Experiments find that SrCO3 (powder, strontianite, 299 K) has a unit cell of a = 5.107 Å, b = 8.414 Å, c = 6.029 Å. Experiment gives Tl2Ba2Ca2Cu3O10 (tetragonal Tl-2223) a unit cell of a = 3.85 Å, c = 35.9 Å. Experiments find that XeF5BF4 (orthorhombic) has a unit cell of a = 8.41 Å, b = 8.6 Å, c = 17.47 Å. Experiments find that CsFeSiO4 (powder, ABW type, Pc21n setting) has a unit cell of a = 9.586 Å, b = 5.554 Å, c = 9.048 Å. Experiment gives Mg1.05Fe1.9V0.05O4 (Fd-3m, spinel, quenched from 850 C) a unit cell of a = 8.385 Å. Experiments find that YGaMnO4 (R-3m, (1,1)-type) has a unit cell of a = 3.467 Å, c = 25.29 Å. Experiment gives MgSiO3 (R-3, ilmenite) a unit cell of a = 4.72 Å, c = 13.52 Å. Experiment gives LiK2InAs2 (orthorhombic) a unit cell of a = 12.853 Å, b = 15.514 Å, c = 6.392 Å. Experiment gives FeBe12 (I4/mmm, ThMn12 type) a unit cell of a = 7.253 Å, c = 4.232 Å. Experiments find that Bi0.21La0.91Sc2.88(BO3)4 (R32, Bi-doped LaSc3(BO3)4, flux grown) has a unit cell of a = 9.837 Å, c = 7.986 Å. Experiment gives WO3 (monoclinic, approximate value) a unit cell of a = 5.27 Å, b = 5.15 Å, c = 7.67 Å. Experiments find that NiO (cubic) has a unit cell of a = 4.2 Å. Experiments find that EuMnO3 has a unit cell of b = 5.853 Å, c = 7.448 Å. Experiments find that PdAl (Pm-3m, B2, high-temperature phase, 560-700 C) has a unit cell of a = 3.053 Å. Experiment gives CaGeO3 (triclinic) a unit cell of a = 7.269 Å, b = 7.526 Å, c = 8.094 Å. Experiment gives (PNCl2)4 (P42/n, metastable tetragonal) a unit cell of a = 10.844 Å, c = 5.961 Å. Experiments find that Cs2KAgF6 (cubic) has a unit cell of a = 9.175 Å. Experiment gives KH2PO4 (tetragonal, 298 K) a unit cell of a = 7.452 Å, c = 6.974 Å. Experiment gives NaMnPO4 (natrophilite) a unit cell of a = 10.53 Å, b = 5 Å, c = 6.29 Å. Experiment gives Hg(CN)2 (tetragonal) a unit cell of a = 9.643 Å, c = 8.88 Å. Experiments find that (Cl3PNPCl3)(VOCl4) has a unit cell of a = 9.81 Å, b = 15.789 Å, c = 19.74 Å. Experiment gives La0.67Sr0.33MnO3 (pseudocubic perovskite cell, bulk) a unit cell of a = 3.88 Å. Experiment gives La2(WO4)3 a unit cell of a = 7.876 Å, b = 11.836 Å, c = 11.717 Å. Experiments find that AlPd (Pm-3m, CsCl type, high-temperature phase) has a unit cell of a = 3.036 Å. Experiment gives LiOH (tetragonal) a unit cell of a = 3.55 Å, c = 4.35 Å. Experiments find that BaPb0.75Bi0.25O3 (I4/mcm, powder, tetragonal distorted perovskite) has a unit cell of a = 6.05 Å, c = 8.621 Å. Experiments find that CsI3 (D0_16) has a unit cell of a = 10.029 Å, b = 11.087 Å, c = 6.846 Å. Experiments find that LiRbPO3F has a unit cell of a = 5.484 Å, b = 5.06 Å, c = 14.36 Å. Experiment gives VO2 (I4/mmm, C) a unit cell of a = 3.72 Å, c = 15.42 Å. Experiments find that MnTm4S7 (monoclinic, Y5S7 type) has a unit cell of a = 12.519 Å, b = 3.755 Å, c = 11.357 Å. Experiments find that Gd (P63/mmc, hcp, 298 K) has a unit cell of a = 3.62 Å, c = 5.75 Å. Experiment gives Li0.25Nd0.75Mg0.25Ti0.75O3 (ceramic, orthorhombic perovskite) a unit cell of a = 5.428 Å, b = 5.506 Å, c = 7.735 Å.